Measured properties

Q: What density has been measured for NbC (298 K)?
A: 7.8 g/cm³.

Q: What density has been measured for CeZn11 (I41/amd, powder, BaCd11 type, X-ray density)?
A: 7.32 g/cm³.

Task: give the experimental result for KRh(NO2)4(NH3)2 (P-1, cis, triclinic).
Answer: density 2.34 g/cm³

Task: give the experimental result for CsIBr2 (Pnma, orthorhombic).
Answer: density 4.2 g/cm³

Task: give the experimental result for LiAs (P21/c, monoclinic).
Answer: density 3.77 g/cm³

Task: give the experimental result for CdPtF6 (R-3, powder, LiSbF6 type).
Answer: density 6.28 g/cm³

Task: give the experimental result for Fe3.25Ge (P63/mmc, Mg3Cd type).
Answer: density 8.1 g/cm³

Q: What density has been measured for Ca4Al6Si6O24CO3 (meionite)?
A: 2.78 g/cm³.